Consider Nd₄(GeS₄)₃, which has a band gap of approximately 2.62 eV.

The band gap in Ce₆Si₄S₁₇ amounts to about 2.56 eV.